As measured, AgBr (cation vacancy contribution, from sigma times T, for Ag, 293 to 453 K) is found to have an activation energy of ionic conduction of 0.87 eV.
NaCl (high-temperature range, from ln(sigma) vs 1/T, 833 to 1073 K) was studied experimentally, and its activation energy of ionic conduction equals 1.7666 eV.
As measured, NaCl (extrinsic, association-free region, for Na) is found to have an activation energy of ionic conduction of 0.74 eV.
Al4.8Si1.2O9.6 (mullite, approximate, from modulus peak, attributed to impurity ions (extrinsic), 473 to 1073 K) was studied experimentally, and its activation energy of ionic conduction equals 1 eV.
Ce0.8Ca0.2O1.8 (ceramic, total conductivity in air, oxygen content nominal, for O, 873 to 1173 K) was studied experimentally, and its activation energy of ionic conduction equals 0.89 eV.
LiNbO3 (as-grown congruent, 48.6 mol% Li2O, hydrogen impurity conduction, for H) was studied experimentally, and its activation energy of ionic conduction equals 1.2 eV.
As measured, La0.8Sr0.2Ga0.8Mg0.2O3 (ceramic, low-temperature range, oxygen-deficient, O3-delta, for O) is found to have an activation energy of ionic conduction of 1.15 eV.
AgBr (intrinsic) was studied experimentally, and its activation energy of ionic conduction equals 0.79 eV.
Na3Zr2Si2PO12 (C2/c, NASICON, monoclinic, for Na, 295 K) was studied experimentally, and its activation energy of ionic conduction equals 0.36 eV.
As measured, CsBr (748 to 863 K) is found to have an activation energy of ionic conduction of 1.44 eV.
As measured, NaCl (intrinsic) is found to have an activation energy of ionic conduction of 1.86 eV.
As measured, NaCl (intrinsic, for Na) is found to have an activation energy of ionic conduction of 1.83 eV.